Values from experiment

formula	optical gap (lab-measured) [eV]
GeSe2 (amorphous, glass, approximate)	2.24
Ag2In2GeSe6 (200 K)	1.59
Si (amorphous, film, E03, absorption coefficient 10^3 cm-1, sputtered, unhydrogenated)	0.9
Zn0.92Cd0.08O (film, optical transmission)	2.9